Laboratory data

Measurements on Al0.15Ga0.85N (film, 1e+17 carriers per cm³, with Ti) yield a Schottky barrier for electrons of 1.1 eV.

By experiment, one obtains for ZnO (with Pd) a Schottky barrier for electrons of 0.65 eV.

Measurements on ZnO (film, with Ag) yield a Schottky barrier for electrons of 0.736 eV.

By experiment, one obtains for SiC (P63mc, film, (0001) face, 4H, n-type, as deposited, with W) a Schottky barrier for electrons of 1.17 eV.

Measurements on CdTe (n-type, with Pd, 300 K) yield a Schottky barrier for electrons of 0.86 eV.

By experiment, one obtains for Si ((111) face, type B (twinned) epitaxial interface, with NiSi2) a Schottky barrier for electrons of 0.79 eV.

By experiment, one obtains for SiC (6H, n-type, Si face, with Mg, 175 K) a Schottky barrier for electrons of 0.34 eV.

By experiment, one obtains for GaN (with Cu) a Schottky barrier for electrons of 0.85 eV.

Measurements on AlAs (with Au, 300 K) yield a Schottky barrier for electrons of 1.2 eV.

Measurements on CdSe (with Ag, 300 K) yield a Schottky barrier for electrons of 0.43 eV.

By experiment, one obtains for GaAs (with YbAs) a Schottky barrier for electrons of 0.89 eV.

Measurements on SiC (P63mc, 6H, n-type, terraced surface, with Au) yield a Schottky barrier for electrons of 1.45 eV.